AgTlSe₂
Forbidden gap: 0.72 eV

TlGaSn₂Se₆
Forbidden gap: 1.86 eV

TlSbS₂
Forbidden gap: 1.56 eV

Tl₂SnTe₅
Forbidden gap: 0.25 eV